Q: What melting point has been measured for Yb4Si3O12?
A: 1920 °C.

Q: What melting point has been measured for SOFCl?
A: -139.5 °C.

Q: What melting point has been measured for Pd?
A: 1554 °C.

Task: give the experimental result for Fe(NO3)2(H2O)6 (orthorhombic).
Answer: melting point 60.5 °C

Q: What melting point has been measured for CoBr2 (P-3m1, C6)?
A: 687 °C.

Task: give the experimental result for Ga (α).
Answer: melting point 29.76 °C

Task: give the experimental result for CaAl4O7 (grossite).
Answer: melting point 1790 °C

Task: give the experimental result for IF5.
Answer: melting point 10 °C